Measured properties

According to lab measurements, TaSi2 (298 K) has a formation enthalpy of -117 kJ/mol.